Values from experiment

GaAs (ground-state exciton effective Rydberg) by measurement -> exciton binding energy 4.2 meV
InP by measurement -> exciton binding energy 4.8 meV
GaN (P63mc, wurtzite, A exciton) by measurement -> exciton binding energy 26 meV
CdTe (F-43m, zincblende) by measurement -> exciton binding energy 11 meV